Reported measurements

Cu2.5Mo6S8 (Chevrel phase, total, 950 K) | experimental | thermal conductivity 2.5 W/(m K)
Cu (near room temperature) | experimental | thermal conductivity 401 W/(m K)
Al | experimental | thermal conductivity 220 W/(m K)
Pt (1273 K) | experimental | thermal conductivity 89.551 W/(m K)